formula	hole mobility (experimental) [cm²/(V s)]
InSb (F-43m, zincblende, approximate, doping below 1e15 cm-3, 300 K)	1500
HgSe (F-43m, zincblende)	2
CuGa0.94Ti0.06S2 (film, 1.1e+13 carriers per cm³, chalcopyrite, p-type, Hall)	27
BaCu2S2 (film, α)	3.5